formula	bulk modulus (measured) [GPa]
PbTe (from single-crystal elastic constants, 150 K)	43.4
Al2SiO5 (P-1, kyanite, K' = 4)	190
Ba3(B3O6)2 (R3, β)	60.6
RbCl (304 K)	16.2